| composition | bond length [Å], measured |
|---|---|
| Sr2Fe0.95V0.05MoO6 (I4/m, powder, double perovskite, Fe-O(2), 4 bonds per octahedron, for Fe-O, 300 K) | 1.988 |